Values from experiment

composition, source, saturation moment per atom [μB]
"MgFe2O4 (Fd-3m, polycrystal, spinel, slowly cooled from 1200 C)", measured, 0.103